Laboratory data

composition	saturation moment per atom (measured) [μB]
Pd0.9445Ni0.0555	0.14
SmFe10SiC0.5 (spontaneous magnetization at 300 K, 300 K)	0.89
Fe75P6B19 (amorphous)	1.5
Co0.9Zn0.1Fe2O4 (extrapolated to 0 K and infinite field, 0 K)	0.61
Fe80B20 (amorphous, per Fe atom, extrapolated to 0 K from 77 and 293 K, 0 K)	1.6
EuRu4P12 (Im-3, filled skutterudite, near saturation at 0.3 T, 2 K)	0.35
HoAl1.92Ni0.08	3
CoFeCrO4 (spinel, 4 K)	0.14
Mn3SnN (perovskite, ferromagnetic, per Mn atom)	0.4
YFe3	1.2
MnFe1.5Cr0.5O4 (spinel)	0.25
Fe3O4 (Fd-3m, inverse spinel, saturation at absolute zero)	0.58
Mn0.4Zn0.6Fe2O4 (spinel)	0.97
CoS2 (Pa-3, pyrite)	0.31
Nd0.5Ca0.1Sr0.4MnO3 (low temperature, high-field data extrapolated to zero field)	0.46
Pr2Fe14C (powder, 4.2 K)	2
SmFe4Co6SiC0.5 (I41/amd, powder, BaCd11 type, 4.2 K)	0.84
Gd2Co14B (4.2 K)	0.32
Co2VSn (Heusler)	0.3
GdNi	3.7
NiFe1.50Al0.50O4 (annealed, extrapolated to 0 K)	0.063
HoAl2	3
Sm3Fe26.7V2.3H4.8 (C2/m, powder, 298 K)	1.3
Fe (bcc)	2.2